Reported measurements

BrF3 (solid) | lab-measured | heat of fusion 2.88 kcal/mol
As2O3 (claudetite) | lab-measured | heat of fusion 4.4 kcal/mol
NdTl3 (Pm-3m, AuCu3 type) | lab-measured | heat of fusion 19.4 kcal/mol
SiO2 | lab-measured | heat of fusion 1.95 kcal/mol
TaBr5 | lab-measured | heat of fusion 10.9 kcal/mol
Ag2SO4 (I) | lab-measured | heat of fusion 4 kcal/mol
BeAl2O4 | lab-measured | heat of fusion 41.6 kcal/mol
AgCl | lab-measured | heat of fusion 3.2 kcal/mol
Cr | lab-measured | heat of fusion 4.6 kcal/mol
NaBO2 | lab-measured | heat of fusion 8.7 kcal/mol
CrSi2 | lab-measured | heat of fusion 30.6 kcal/mol
Na2Si2O5 (SOL-C) | lab-measured | heat of fusion 8.5 kcal/mol
SrBr2 | lab-measured | heat of fusion 2.42 kcal/mol
Zn (hexagonal) | lab-measured | heat of fusion 1.76 kcal/mol
Cs (bcc) | lab-measured | heat of fusion 0.52 kcal/mol
Fe2SiO4 (fayalite) | lab-measured | heat of fusion 22 kcal/mol